- Al2SiO5 (sillimanite): density (experimental) 3.21 g/cm³
- Li (cubic, 293 K): density (experimental) 0.53 g/cm³
- TaBr5 (Pbam, orthorhombic): density (experimental) 5.24 g/cm³
- Fe (Im-3m, bcc): density (experimental) 7.92 g/cm³
- Mo2Ni3P (P63/mmc, MgZn2 type, X-ray density): density (experimental) 9.15 g/cm³
- AgPb3MnSb5S12 (uchucchacuaite, monoclinic, second sample, calculated from X-ray cell): density (experimental) 5.498 g/cm³
- CsClO4 (Pnma, H0_2): density (experimental) 3.327 g/cm³
- Mg2V2O7 (triclinic, calculated from unit cell): density (experimental) 3.26 g/cm³
- P4S7 (specific gravity at 17 C, 290 K): density (experimental) 2.19 g/cm³
- KHSO4 (mercallite): density (experimental) 2.32 g/cm³
- FeAl (B2): density (experimental) 5.6 g/cm³
- PbI2 (2H): density (experimental) 6.16 g/cm³
- FeP2 (Pnnm, loellingite, 298 K): density (experimental) 5.107 g/cm³
- Cu2HgSnTe4 (I-42m, stannite, 300 K): density (experimental) 6.76 g/cm³
- Fe (theoretical density from lattice constants): density (experimental) 7.875 g/cm³
- Ca2ZnSi2O7 (hardystonite): density (experimental) 3.4 g/cm³
- (NH4)2Cr2O7 (298 K): density (experimental) 2.2 g/cm³
- Y2O3 (cubic, theoretical (X-ray) density): density (experimental) 5.03 g/cm³
- S (293 K): density (experimental) 2.06 g/cm³
- AcF3 (printed as specific gravity): density (experimental) 7.88 g/cm³
- Hf (293 K): density (experimental) 13.2 g/cm³
- Pu3Si2 (tetragonal): density (experimental) 11.33 g/cm³
- K2Cd(CN)4: density (experimental) 1.85 g/cm³
- Mn3(BO3)2 (jimboite, measured specific gravity): density (experimental) 3.98 g/cm³
- CaF2 (Fm-3m, fluorite): density (experimental) 3.2 g/cm³
- MnF2(H2O)4 (298 K): density (experimental) 2.036 g/cm³
- TiN (film, fcc): density (experimental) 5.4 g/cm³
- Sm2S3 (α): density (experimental) 5.69 g/cm³
- BN (P63mc, powder, wurtzite, X-ray density): density (experimental) 3.52 g/cm³
- SrTiO3 (cubic): density (experimental) 5.13 g/cm³
- VC (Fm-3m, NaCl type): density (experimental) 5.81 g/cm³
- NbSi2 (P6222, C40): density (experimental) 5.54 g/cm³